Experimental results

According to lab measurements, PbTe (polycrystal, cubic, 293 K) has a bulk modulus of 41 GPa.

According to lab measurements, MgO (periclase, 298 K) has a bulk modulus of 162 GPa.